Laboratory data

- MgO ((100) face, periclase, in liquid nitrogen, 77 K): surface energy (experimental) 1.2 J/m²
- NaCl ((001) face, extrapolated to 0 K, 0 K): surface energy (experimental) 0.3 J/m²
- Fe0.942Si0.058 ((100) face, Fe-3% Si taken as weight percent, approximate effective value, 20 K): surface energy (experimental) 1.4 J/m²
- MgO ((001) face, extrapolated to 0 K): surface energy (experimental) 1.2 J/m²
- NaCl (in liquid nitrogen, 77 K): surface energy (experimental) 0.3 J/m²
- Si ((311) face): surface energy (experimental) 1.4 J/m²
- GaAs ((110) face, fracture energy): surface energy (experimental) 0.87 J/m²
- Si ((111) face): surface energy (experimental) 1.2 J/m²
- Si: surface energy (experimental) 1.2 J/m²
- MgO ((001) face, periclase, in liquid N2, recalculated from original data, 77 K): surface energy (experimental) 1.5 J/m²